[lab-measured] Bi3TiTaO9: ferroelectric Curie temperature = 870 °C
[lab-measured] Pb0.85La0.15TiO3 (ceramic, tetragonal, nominal composition, pore-free): ferroelectric Curie temperature = 283 °C
[lab-measured] Ba0.73Ca0.27Zr0.02Ti0.98O3: ferroelectric Curie temperature = 113 °C
[lab-measured] K4Fe(CN)6(H2O)3: ferroelectric Curie temperature = -24.5 °C